Values from experiment

Researchers measured Ba0.4Na0.2NbO3 (orthorhombic mm2) and found that its piezoelectric coefficient e15 is 2.4 C/m².

When ZnO (film, c-axis-oriented sputtered film on Al2O3, effective constants) is measured, the piezoelectric coefficient e15 is -0.45 C/m².